Reported measurements

When SiC (P63mc, 4H, 0/- transition, X defect assigned to this complex, one of two values, for C vacancy with adjacent H) is measured, the defect level above the valence band is 1.9 eV.

Researchers measured Ge (acceptor, first of three levels, for Ag) and found that its defect level above the valence band is 0.13 eV.